Task: give the experimental result for Ni3S2 (hexagonal, 298 K).
Answer: formation enthalpy -216.3 kJ/mol

Task: give the experimental result for Hg(NH3)2Cl2 (298.15 K).
Answer: formation enthalpy -468.7 kJ/mol

Q: What formation enthalpy has been measured for NiO (298 K)?
A: -248.58 kJ/mol.

Task: give the experimental result for N2H4(HCl) (solid).
Answer: formation enthalpy -196.7 kJ/mol

Q: What formation enthalpy has been measured for Pd3Si?
A: -252.3 kJ/mol.

Task: give the experimental result for Am(OH)3 (crystalline, from enthalpy of solution in 6 M HCl, 298.15 K).
Answer: formation enthalpy -1343.6 kJ/mol

Q: What formation enthalpy has been measured for MgZn?
A: -17.6 kJ/mol.

Q: What formation enthalpy has been measured for ScH2 (Fm-3m, CaF2 type, 298 K)?
A: -200.4 kJ/mol.